{"formula": "KI (5s1/2, for I)", "source": "experimental", "core-level binding energy [eV]": 13.5}